Reported measurements

In the laboratory, Ca2B5O9Cl(H2O) (at 589 nm, hilgardite, single listed value) shows a refractive index of 1.636.
In the laboratory, KCl (at 410.185 nm) shows a refractive index of 1.5091.